LiGaSiS4 exhibits a gap of 4.11 eV. It takes approximately 4.13 eV to lift an electron across the gap of Li4GeS4.